Laboratory data

compound	bond length (experimental) [Å]
I2 (intramolecular, for I-I, 110 K)	2.715
Dy7C2I12 (R-3, C2 unit, orientationally disordered, for C-C)	1.4996
YbF2 (Fm-3m, fluorite, for Yb-F)	2.424
La (Fm-3m, cubic closest packed (A1), for La-La)	3.754
SnI4 (for Sn-I)	2.63
CaNb2O6 (Pbcn, orthorhombic, shortest of several, for Nb-O)	1.774
TlMnCl3 (Pm-3m, G0, cubic perovskite, for Tl-Cl)	3.55
FeTe (P63/mmc, NiAs type, for Fe-Fe)	2.82
BaPdF4 (I4/mcm, KBrF4 type, for Pd-F)	1.96
BiPO4(H2O)0.5 (shortest Bi-O distance, for Bi-O)	2.31
Zn(H2O)6Zn3(Re6Se8(CN)6)2(H2O)18 (mean distance, for Zn-N)	1.962
Rh (Fm-3m, fcc, for Rh-Rh)	2.67
Mn7(OH)8(AsO4)2 (allactite, Mn(4) site, to non-hydroxyl O, shortest, for Mn-O)	2.115
Cr3GeN (P-421m, tetragonal, for Cr-N)	1.95
EuOBr (P4/nmm, PbFCl type, for Eu-O)	2.334
Mg(PO2Cl2)2(POCl3)2 (P-1, P(1)-Cl(1), POCl3 group, for P-Cl)	1.955
SmBa2Cu3O7 (Pmmm, orthorhombic, rare earth to O(3) bond, for Sm-O)	2.438
Ge3Rh5 (Ge3Rh5 type (oP16), for Ge-Rh)	2.415
YBa2Cu3O7 (orthorhombic, Cu(1)-O(1) bond, for Cu-O)	1.8434
NaAlSi2O6 (C2/c, jadeite, C-centered clinopyroxene, mean of 6, M1 site, for Al-O)	1.929
NaCl (from lattice constant, for Na-Cl)	2.82
Rb2Cr2O7 (P21/c, P2_1/n form, average, non-bridging, for Cr-O)	1.596
Sr (β, hcp, for Sr-Sr, 521 K)	4.31
Fe2SiO4 (Fd-3m, spinel, tetrahedral site, for Si-O)	1.653
Zn (hexagonal, to closest atom in basal plane, for Zn-Zn)	2.66
CsCr3O8 (Cr(III), octahedral, for Cr-O)	1.96
NH4LiSO4 (phase II, Li-O(3), uncorrected for thermal motion, for Li-O, 298 K)	1.979
SnF2 (average of three bonds, for Sn-F)	2.14
Cd (P63/mmc, hcp, for Cd-Cd, 298 K)	2.98
LiMnF4 (medium equatorial bond, for Mn-F)	1.868
MnCl2(H2O)4 (water H2O(1), first H, for O-H)	0.964
Be3Al2Si6O18 (P6/mcc, beryl, mean of SiO4 tetrahedron, for Si-O)	1.608